Reported measurements

Q: What core-level binding energy has been measured for Ta2O5 (amorphous, film, 1s, e-beam evaporated, C 1s at 285.0 eV, for O)?
A: 530.8 eV.

Task: give the experimental result for Fe (film, 2p3/2, metallic component of air-exposed film, C1s at 285.0 eV, for Fe).
Answer: core-level binding energy 707 eV

Q: What core-level binding energy has been measured for SiO2 (amorphous, film, 3d, As-implanted oxide, annealed in N2 at 1100 C, for As)?
A: 41.4 eV.

Task: give the experimental result for CaCO3 (2p3/2, for Ca).
Answer: core-level binding energy 347 eV

Task: give the experimental result for Co(OH)2 (Co 2p3/2, for Co).
Answer: core-level binding energy 780.9 eV

Task: give the experimental result for Bi2Ti2O7 (Fd-3m, powder, pyrochlore, 4f7/2, C 1s at 284.68 eV, for Bi).
Answer: core-level binding energy 159.18 eV

Q: What core-level binding energy has been measured for LiAlSi2O6 (spodumene, 2p, approximate peak position, for Al)?
A: 74.7 eV.

Task: give the experimental result for La (4p3/2, for La).
Answer: core-level binding energy 196 eV